Experimental results

formula & method & longitudinal speed of sound [km/s] \\
\hline
Al2SiO5 (andalusite, Voigt average from single-crystal constants) & experiment & 9.8 \\
Sb (298 K) & experiment & 3.1 \\
KMg3AlSi3O10(OH)2 (phlogopite, sample of density 2.82 g/cm3, along [100]) & experiment & 7.9 \\
LiC12 (stage 2, along c) & experiment & 5.6 \\